Experimental results

According to lab measurements, PrO1.83 (298 K) has a standard entropy of 19.1 cal/(mol K).

According to lab measurements, U (orthorhombic, 298 K) has a standard entropy of 12.03 cal/(mol K).

According to lab measurements, NH4VO3 (298 K) has a standard entropy of 33.6 cal/(mol K).

In the laboratory, Mo3Si (Pm-3n, A15, 298 K) shows a standard entropy of 24.5 cal/(mol K).

According to lab measurements, Tm (298.15 K) has a standard entropy of 17.37 cal/(mol K).

According to lab measurements, Ca3Si2O7(H2O)3 (298 K) has a standard entropy of 74.6 cal/(mol K).

In the laboratory, MnSe (extrapolated below 54 K, 298 K) shows a standard entropy of 21.7 cal/(mol K).

In the laboratory, MgO (298 K) shows a standard entropy of 6.6 cal/(mol K).